{"formula": "In (tetragonal)", "source": "experimental", "elastic constant C12 [GPa]": 39.44}
{"formula": "Cu (298 K)", "source": "experimental", "elastic constant C12 [GPa]": 122.5}
{"formula": "SrTiO3 (cubic, 298 K)", "source": "experimental", "elastic constant C12 [GPa]": 102.7}
{"formula": "GaP (cubic)", "source": "experimental", "elastic constant C12 [GPa]": 62}
{"formula": "BaF2 (cubic, 195 K)", "source": "experimental", "elastic constant C12 [GPa]": 42.82}
{"formula": "BaF2 (frankdicksonite, 298 K)", "source": "experimental", "elastic constant C12 [GPa]": 41}
{"formula": "Ag (300 K)", "source": "experimental", "elastic constant C12 [GPa]": 93}
{"formula": "Cu0.91Zn0.09 (α)", "source": "experimental", "elastic constant C12 [GPa]": 113.7}
{"formula": "VN (film, cubic, epitaxial single-crystal film on MgO(001), 1.2 um thick)", "source": "experimental", "elastic constant C12 [GPa]": 121}
{"formula": "NaCl (300 K)", "source": "experimental", "elastic constant C12 [GPa]": 12.5}
{"formula": "Mg1.8Fe0.2SiO4 (olivine, isothermal, 298 K)", "source": "experimental", "elastic constant C12 [GPa]": 69.8}
{"formula": "Zn (295 K)", "source": "experimental", "elastic constant C12 [GPa]": 36.4}
{"formula": "Ag0.9647Zn0.0353 (298 K)", "source": "experimental", "elastic constant C12 [GPa]": 93.3}
{"formula": "Mg2SiO4 (wadsleyite (β))", "source": "experimental", "elastic constant C12 [GPa]": 65.59}
{"formula": "Al2O3 (R-3c, sapphire)", "source": "experimental", "elastic constant C12 [GPa]": 162.7}
{"formula": "Pb0.9823Tl0.0177 (296 K)", "source": "experimental", "elastic constant C12 [GPa]": 42.13}
{"formula": "Ag (298 K)", "source": "experimental", "elastic constant C12 [GPa]": 89.7}
{"formula": "ZnSe (cubic)", "source": "experimental", "elastic constant C12 [GPa]": 53.4}
{"formula": "LiNbO3 (293 K)", "source": "experimental", "elastic constant C12 [GPa]": 56.8}
{"formula": "CdSe (298 K)", "source": "experimental", "elastic constant C12 [GPa]": 45.2}
{"formula": "Li2GeO3 (orthorhombic, 293 K)", "source": "experimental", "elastic constant C12 [GPa]": 36}
{"formula": "Mg0.8Fe0.2SiO3 (orthorhombic pyroxene, 298 K)", "source": "experimental", "elastic constant C12 [GPa]": 71}
{"formula": "Th (140 K)", "source": "experimental", "elastic constant C12 [GPa]": 48.3}
{"formula": "SiC (P63mc, 6H)", "source": "experimental", "elastic constant C12 [GPa]": 95}
{"formula": "Pb3MgNb2O9 (298 K)", "source": "experimental", "elastic constant C12 [GPa]": 59}
{"formula": "CsI (Pm-3m, CsCl type, 298 K)", "source": "experimental", "elastic constant C12 [GPa]": 6.61}
{"formula": "LiNbO3", "source": "experimental", "elastic constant C12 [GPa]": 57.3}
{"formula": "Mg2SiO4 (Fd-3m, γ, spinel type (ringwoodite))", "source": "experimental", "elastic constant C12 [GPa]": 112}
{"formula": "Pt (Fm-3m, fcc)", "source": "experimental", "elastic constant C12 [GPa]": 254}
{"formula": "Mg2SiO4 (forsterite)", "source": "experimental", "elastic constant C12 [GPa]": 66.7}
{"formula": "Ni (cubic, zero magnetic field, 298 K)", "source": "experimental", "elastic constant C12 [GPa]": 153}
{"formula": "SrO (160 K)", "source": "experimental", "elastic constant C12 [GPa]": 41.6}